Si (hole trap, for W) | measured | defect level above the valence band 0.4 eV
GaAs (acceptor, shallow, for Zn) | measured | defect level above the valence band 0.031 eV
Si (donor, metastable second-nearest-neighbour <100> configuration, for FeB pair) | measured | defect level above the valence band 0.074 eV
GaAs (acceptor, Cu-related, microscopic identity uncertain, for Cu) | measured | defect level above the valence band 0.45 eV
Si (hole trap, p-type, Mo in-diffused by vacuum anneal, for Mo) | measured | defect level above the valence band 0.29 eV
Si (double acceptor, first ionization, for Zn) | measured | defect level above the valence band 0.31 eV
SiC (F-43m, 3C, acceptor, for Al) | measured | defect level above the valence band 0.257 eV
Zn0.84Mn0.16Se (acceptor, Ni2+ to Ni+ optical ionization, for Ni, 5 K) | measured | defect level above the valence band 1.814 eV
Ge (acceptor, second level, for Zn) | measured | defect level above the valence band 0.09 eV
GaAs (one of two Fe levels, for Fe) | measured | defect level above the valence band 0.52 eV